Measured properties

CuSO4(H2O)5 (chalcanthite) was studied experimentally, and its unit cell equals a = 6.12 Å, b = 10.69 Å, c = 5.96 Å.

FeH (hcp Fe sublattice, hydrogen-deficient, H/Fe 0.65 to 0.81, quenched from high pressure, 80 K) was studied experimentally, and its unit cell equals a = 2.69 Å, c = 4.38 Å.

SiO2 (β-tridymite, above 200 °C) was studied experimentally, and its unit cell equals a = 5.03 Å, c = 8.22 Å.

Mo2.06S3 (triclinic, 123 K) was studied experimentally, and its unit cell equals a = 6.06 Å, c = 8.6 Å.

Bi9FeTiNb4O27 was studied experimentally, and its unit cell equals a = 5.42 Å, b = 5.45 Å, c = 25.25 Å.

As measured, CaF2 (cubic, 300 K) is found to have a unit cell of a = 5.46 Å.

(NpO2)2SO4(H2O)6 was studied experimentally, and its unit cell equals a = 7.94 Å, b = 19.03 Å, c = 8.18 Å.

ThBe13 (Fm-3c, NaZn13 type (D2_3)) was studied experimentally, and its unit cell equals a = 10.4 Å.

La6NiGe2S14 (hexagonal) was studied experimentally, and its unit cell equals c = 5.81 Å.

Co0.5Zn0.5Al2O4 (Fd-3m, spinel) was studied experimentally, and its unit cell equals a = 8.1 Å.

PuRu2 (Fd-3m, C15 Cu2Mg type) was studied experimentally, and its unit cell equals a = 7.47 Å.

As measured, CaHf4O9 (powder) is found to have a unit cell of a = 17.7 Å, b = 14.5 Å, c = 12.02 Å.

Cd3In2Se3Te3 (I-4, polycrystal, thiogallate) was studied experimentally, and its unit cell equals a = 6.03 Å.

As measured, Rb3Mn2F7 (powder, tetragonal, K3Mn2F7 type) is found to have a unit cell of a = 4.22 Å, c = 22.26 Å.

As measured, Cu2FeGeSe4 (tetragonal) is found to have a unit cell of a = 5.59 Å.

As measured, Hg3AsSbS3 (tvalchrelidzeite, monoclinic) is found to have a unit cell of a = 11.55 Å, b = 4.39 Å, c = 15.64 Å.

Sr(In0.67Re0.33)O3 (Fm-3m, (NH4)3FeF6 structure, ordered perovskite) was studied experimentally, and its unit cell equals a = 8.3 Å.

TiO2 (tetragonal) was studied experimentally, and its unit cell equals a = 4.6 Å, c = 2.96 Å.

HgS (α (cinnabar)) was studied experimentally, and its unit cell equals c = 9.55 Å.

BaB2O4 (β, monoclinic cell setting) was studied experimentally, and its unit cell equals a = 11.13 Å, c = 8.38 Å.

CdTe (diamond-like) was studied experimentally, and its unit cell equals a = 6.46 Å.

NaSm(MoO4)2 (I41/a, scheelite) was studied experimentally, and its unit cell equals a = 5.26 Å.

As measured, SiO2 (β-cristobalite, 523 K) is found to have a unit cell of a = 7.11 Å.

V2FeO4 (Fd-3m, spinel) was studied experimentally, and its unit cell equals a = 8.48 Å.

As measured, Ge0.33NbS2 (P63/mmc) is found to have a unit cell of a = 5.77 Å, c = 13.52 Å.

As measured, PaOS (P4/nmm, PbFCl type) is found to have a unit cell of a = 3.83 Å, c = 6.7 Å.

As measured, HFeO2 (goethite) is found to have a unit cell of a = 4.64 Å, b = 10 Å, c = 3.03 Å.

As measured, FeAsS (arsenopyrite) is found to have a unit cell of a = 5.74 Å, b = 5.67 Å, c = 5.79 Å.

MnS2 (Pa-3, pyrite) was studied experimentally, and its unit cell equals a = 6.11 Å.

As measured, K4(UO2)(CO3)2(O2)(H2O)2.5 is found to have a unit cell of a = 6.91 Å, b = 9.23 Å, c = 21.81 Å.

As measured, Ni8Hg3S9 (donharrisite) is found to have a unit cell of a = 11.66 Å, b = 6.91 Å, c = 10.92 Å.

Na2Cu4S3 (monoclinic) was studied experimentally, and its unit cell equals a = 15.63 Å, b = 3.86 Å, c = 10.33 Å.